Reported measurements

[experimental] Fe0.65Ni0.35 (Fm-3m, fcc): melting point = 1723 K
[experimental] InSb: melting point = 803 K
[experimental] Xe (solid, freezing temperature at 1 atm): melting point = 161.3 K
[experimental] MgO: melting point = 3250 K
[experimental] PbK2(PO3)4 (Pbca, long-chain polyphosphate): melting point = 842 K
[experimental] CsNbCl6: melting point = 808 K
[experimental] MgO: melting point = 3075 K
[experimental] Ne (solid): melting point = 24.57 K
[experimental] TlSn2F5: melting point = 475 K
[experimental] W5Si3: melting point = 2590 K
[experimental] MgO (Fm-3m, NaCl type): melting point = 3105 K
[experimental] Al2(SO4)3(H2O)18 (incongruent): melting point = 361 K